## InAs (cubic, 298 K)
Measured results
elastic constant C12: 45 GPa

## Mo (cubic, adiabatic, 298 K)
Measured results
elastic constant C12: 172 GPa

## Ni (298 K)
Measured results
elastic constant C12: 155 GPa

## BaTiO3 (tetragonal, 296 K)
Measured results
elastic constant C12: 108 GPa

## K0.8Na0.2NbO3 (orthorhombic, [001]c-poled multidomain, constant field)
Measured results
elastic constant C12: 150 GPa

## AlAs (300 K)
Measured results
elastic constant C12: 57 GPa

## BaSO4 (barite, 298 K)
Measured results
elastic constant C12: 46 GPa

## ZnSe (cubic)
Measured results
elastic constant C12: 51 GPa